Experimental results

Task: give the experimental result for Si (1 MeV electron irradiated, for phosphorus-vacancy pair).
Answer: defect level below the conduction band 0.44 eV

Task: give the experimental result for Si (interstitial Cr, (0/+), proposed assignment, for Cr).
Answer: defect level below the conduction band 0.22 eV

Task: give the experimental result for InP (deep acceptor, becomes Cr2+ when ionized, n-type, for Cr).
Answer: defect level below the conduction band 0.35 eV

Q: What defect level below the conduction band has been measured for Si (electron or gamma irradiated, n-type, for divacancy)?
A: 0.4 eV.